Experimental results

| composition | activation energy of diffusion [eV], experimental |
|---|---|
| Ni (electrolytically charged, high H concentration about 3e-3, for H) | 0.46 |
| Si (interstitial carbon, for C) | 0.87 |
| Fe0.97Ga0.03 (carbon jumps, from Snoek-type relaxation peak, for C) | 0.87 |
| In (for In, along c) | 0.81091 |
| Si (indium-rich implanted layers, for In) | 3.63 |
| GaAs (slow component, for Ag, 773 to 1433 K) | 1.5 |
| Co (for Co) | 2.9 |
| Fe (fcc, interstitial diffusion, for C) | 1.4287 |
| CdTe (film, bulk diffusion of CdS into CdTe film, annealed in 9 mTorr CdCl2 and 150 mTorr O2, for S) | 2.8 |
| Al (for Al) | 1.47 |
| Ti0.85Fe0.15 (beta, for Fe, 1198 to 1473 K) | 2.5195 |
| Ti (diffusion of Si into the metal; T is the average temperature, for Si, 1323 K) | 1.7216 |
| Ge (for Ge, 1004 to 1201 K) | 2.99 |
| KCl (powder, for Pb, 548 to 738 K) | 1.11 |
| NaCl (Zn2+ from thin surface layer, very dilute, effective value, approximate fit, for Zn) | 0.46 |
| HgTe (for Hg, 473 to 623 K) | 0.6 |
| Pb (for Pb) | 1.11 |
| Fe (γ, fcc, for C) | 1.6 |
| NaCl (anion diffusion via vacancy pairs only, from fit to tracer diffusion data, for Cl) | 2.49 |
| Si (intrinsic (low dopant concentration), for As) | 4.1 |
| SiO2 (amorphous, for Ga) | 4.17 |
| TiAl (γ, for Ti) | 2.59 |
| Au (for Au) | 1.8 |
| Si (intrinsic, single-negative-vacancy component, for Sb) | 4 |
| Al (lattice diffusion, for Co) | 1.8 |
| PbBr2 (vacancy mechanism, for Br, 323 to 623 K) | 0.31 |
| Zr (α, for H, 473 to 973 K) | 0.41065 |
| NaBr (for Na, 842 to 1033 K) | 1.29 |
| TaH0.056 (tracer diffusion, H/Ta = 5.6%, for H, 320 to 425 K) | 0.138 |
| Ti (dilute, for Ni, 1203 to 1523 K) | 1.28 |
| Si (for Ga) | 3.5125 |
| Fe (bcc, for Fe) | 2.5542 |